Values from experiment

compound & method & magnetic order \\
\hline
Tb2O2SO4 (powder) & experiment & antiferromagnetic \\
Cu2MnSn (Fm-3m, Heusler) & experiment & ferromagnetic \\
Fe(OH)3 (Pmmn, bernalite, slightly canted, weak ferromagnetic moment) & experiment & antiferromagnetic \\
La2NiO4 (K2NiF4 type) & experiment & antiferromagnetic \\
CoCr2O4 (spinel, collinear below 93 K, spiral below 26 K) & experiment & ferrimagnetic \\
NdTiO3 (Pnma, perovskite, Ti GxCy, Nd Cy) & experiment & antiferromagnetic \\
HoCrO3 (canted) & experiment & antiferromagnetic \\
BiFeO3 (rhombohedrally distorted perovskite, G-type, cycloidal spin structure in bulk) & experiment & antiferromagnetic \\
SrTcO3 (Pnma, orthorhombic perovskite, G-type) & experiment & antiferromagnetic \\
Er2Ir2O7 (Fd-3m, pyrochlore) & experiment & antiferromagnetic \\
Ce7Ni3 & experiment & antiferromagnetic \\
Co2ScGa & experiment & ferromagnetic \\